Laboratory data

- Fe3P (for Fe): effective paramagnetic moment (measured) 1.9 μB
- Er2(SO4)3(H2O)8 (mean moment, for Er, 300 K): effective paramagnetic moment (measured) 9.4 μB
- DyAl2 (Fd-3m, C15, for Dy): effective paramagnetic moment (measured) 11 μB
- CrZrF6 (above 200 K, for Cr): effective paramagnetic moment (measured) 4.9 μB
- Sc2FeIr5B2 (for Fe, 350 K): effective paramagnetic moment (measured) 4.2 μB
- CrSb (P63/mmc, for Cr): effective paramagnetic moment (measured) 3.9 μB
- KCrOF4 (for Cr, 298 K): effective paramagnetic moment (measured) 1.8 μB
- K3Fe(CN)6 (from magnetic susceptibility of the solid, for Fe): effective paramagnetic moment (measured) 2.4 μB
- Yb2Ir2O7 (pyrochlore, for Yb): effective paramagnetic moment (measured) 3.3 μB
- TbAl (for Tb): effective paramagnetic moment (measured) 10 μB
- MnS2 (Pa-3, pyrite, C2, for Mn): effective paramagnetic moment (measured) 6.2 μB
- SmMn6Ge6 (for Mn): effective paramagnetic moment (measured) 3.1 μB